Values from experiment

- CsCl: melting point (experimental) 639 °C
- Ho: melting point (experimental) 1490 °C
- Pu2O3 (in helium): melting point (experimental) 2085 °C
- PoBr4 (cubic, in bromine atmosphere): melting point (experimental) 330 °C
- TlAg(NO3)2: melting point (experimental) 75 °C
- Mn (delta): melting point (experimental) 1244 °C
- ReOCl4: melting point (experimental) 30 °C
- TlCl: melting point (experimental) 430 °C